formula & method & density [g/cm³] \\
\hline
PbS (galena, approximate, specific gravity) & experiment & 7.5 \\
BaCu3(VO4)2(OH)2 (C2/c, vesignieite, X-ray density) & experiment & 4.69 \\
MgSiO3 (enstatite, specific gravity) & experiment & 3.18 \\
Ca3Al2O6 (Pa-3, cubic) & experiment & 3.016 \\
Ba(NO2)2(H2O) (303 K) & experiment & 3.173 \\
La (hexagonal) & experiment & 6.15 \\
CuAuTe4 (Pma2, kostovite, calculated from cell) & experiment & 7.94 \\
V (bcc) & experiment & 6.015 \\
CaCu(AsO4)(OH) (conichalcite) & experiment & 4.33 \\
In0.33La3GeS7 (hexagonal, calculated from X-ray cell) & experiment & 4.604 \\
SiO2 (γ-tridymite (low-temperature form)) & experiment & 2.31 \\
CaTeO2(CO3) (Pbca, mroseite, X-ray density) & experiment & 4.171 \\
Ni (polycrystal, fcc) & experiment & 8.892 \\
SiC (alpha, 300 K) & experiment & 3.21 \\
PuO (fcc) & experiment & 13.9 \\
Mn (A13, 293 K) & experiment & 7.2 \\
FeNi2S4 (Fd-3m, violarite, spinel type, 298 K) & experiment & 4.725 \\
AmF3 (hexagonal, 298 K) & experiment & 9.53 \\
CaTiSiO5 (P21/c, titanite) & experiment & 3.55 \\
NaClO3 (cubic) & experiment & 2.488 \\
SiC0.33O1.33 (amorphous, polymer-derived, pyrolysed at 1000 C, under 1 wt% free carbon) & experiment & 2.23 \\
MoB2 (hexagonal, theoretical density) & experiment & 7.99 \\
CuSiO3(H2O) (dioptase, from specific gravity, gemstone) & experiment & 3.29 \\
Sm & experiment & 7.502 \\
PbO (litharge, tetragonal) & experiment & 9.334 \\
Rb (293 K) & experiment & 1.53 \\
Pb (specific gravity relative to water at 4 C) & experiment & 11.3 \\
Ca (298 K) & experiment & 1.552 \\
Tb (one of several solid forms) & experiment & 8.27 \\
NiBr2 (300 K) & experiment & 5.098 \\
AlSb (1245 K) & experiment & 4.202 \\
NaCa3(UO2)(SO4)(CO3)3F(H2O)10 (schröckingerite) & experiment & 2.51 \\